Values from experiment

Experiment gives Pb2TeO5 (monoclinic) a unit cell of a = 13.09 Å, b = 5.71 Å, c = 7.52 Å.
Experiment gives Hg0.7Pb0.3Ba2Ca2Cu3O8 (tetragonal) a unit cell of a = 3.84 Å, c = 15.82 Å.
Experiment gives Fe3Sn2 (hexagonal) a unit cell of a = 5.34 Å, c = 19.84 Å.
Experiment gives Pb1.07Bi3.96S7 (orthorhombic) a unit cell of a = 13.27 Å, b = 36.84 Å, c = 4.04 Å.
Experiment gives AlO(OH) (boehmite) a unit cell of a = 2.87 Å, b = 12.23 Å, c = 3.69 Å.
Experiment gives V2H (I41/amd, β1, tetragonal) a unit cell of a = 6 Å, c = 6.62 Å.
Experiments find that Cs2ZnGe3S8 (monoclinic) has a unit cell of a = 7.26 Å, b = 16.98 Å, c = 12.62 Å.
Experiments find that Mn (β, cubic) has a unit cell of a = 6.3 Å.